| formula | density [kg/m³], experimental |
|---|---|
| Zn3(VO4)2 (Cmce) | 5000 |
| Cu3(OH)2(CO3)2 (P21/c, azurite) | 3773 |